Experimental results

NaTl | experimental | melting point 306 °C
V6O13 | experimental | melting point 662 °C
Tl2LiScCl6 (undoped) | experimental | melting point 550 °C
Sc2Si2O7 | experimental | melting point 1860 °C
Ca5(PO4)3F (P63/m, fluorapatite) | experimental | melting point 1650 °C
K2MoO4 | experimental | melting point 920 °C
PbS (congruent, liquidus maximum, slightly Pb-rich) | experimental | melting point 1127 °C
Os | experimental | melting point 3040 °C